- KAl(BP2O8(OH)) (monoclinic): unit cell (experimental) a = 9.255 Å, b = 8.19 Å, c = 9.323 Å
- CsIO3 (Pm-3m, cubic): unit cell (experimental) a = 4.674 Å
- Cs3Cu2Cl7(H2O)2 (triclinic cell): unit cell (experimental) a = 11.81 Å, b = 9.05 Å, c = 8.91 Å
- Pt5Se4 (luberoite): unit cell (experimental) a = 6.584 Å, b = 4.602 Å, c = 11.1 Å
- EuB6.02 (composition from chemical analysis): unit cell (experimental) a = 4.187 Å
- CeC (Fm-3m, NaCl type): unit cell (experimental) a = 5.135 Å
- Li2NH (F-43m, cubic F-43m, low-temperature phase): unit cell (experimental) a = 5.077 Å
- Co(ReO4)2 (P-3m1, trigonal): unit cell (experimental) a = 5.729 Å, c = 6.12 Å
- Na2SbF5 (approximate value): unit cell (experimental) a = 8.1 Å, b = 5.4 Å, c = 11.2 Å
- FeGe2 (I4/mcm, tetragonal): unit cell (experimental) a = 5.9 Å, c = 4.94 Å
- Pr2O3 (P-3m1, D5_2 type): unit cell (experimental) a = 3.86 Å, c = 6.01 Å
- Ti0.969Mo0.031 (α″ martensite (orthorhombic)): unit cell (experimental) c = 4.649 Å
- NaBH4 (P-421c, powder, 10 K): unit cell (experimental) a = 4.332 Å, c = 5.869 Å
- Fe7O9 (298 K): unit cell (experimental) a = 9.696 Å, b = 2.895 Å, c = 11.428 Å
- CdGa2Te4 (I-4, defect chalcopyrite, 298 K): unit cell (experimental) a = 6.08 Å, c = 11.7 Å
- AlPO4 (hexagonal, 923 K): unit cell (experimental) a = 5.029 Å, c = 11.05 Å
- Bi2.1Sr1.9Ca0.9Cu2O8 (oxygen excess delta unspecified; average cell, incommensurate modulation along b): unit cell (experimental) a = 5.413 Å, b = 5.411 Å, c = 30.91 Å
- AuZn3 (hexagonal): unit cell (experimental) a = 2.816 Å, c = 4.389 Å
- Ba(In0.67U0.33)O3 ((NH4)3FeF6 type): unit cell (experimental) a = 8.512 Å
- KNdS2 (R-3m, α-NaFeO2 type): unit cell (experimental) c = 21.83 Å
- Ca10(AsO4)6Cl2 (P63/m, apatite): unit cell (experimental) a = 10.076 Å, c = 6.807 Å
- Na2Hg3Ge2Se8 (tetragonal): unit cell (experimental) a = 9.194 Å, c = 9.544 Å
- Tl2Ba2CuO6 (2201): unit cell (experimental) a = 3.85 Å
- SnBi2Te4 (trigonal): unit cell (experimental) a = 4.404 Å